Laboratory data

| formula | unit cell, lab-measured |
|---|---|
| Hg (bct, 77 K) | a = 4 Å, c = 2.83 Å |
| NbMnGe (P-62m, hexagonal) | a = 6.54 Å, c = 3.63 Å |
| Cs2Zn(H2O)2Re6S8(CN)6 | a = 18.48 Å, b = 10.66 Å, c = 13.27 Å |
| Nb3B4 (Ta3B4 type) | c = 3.13 Å |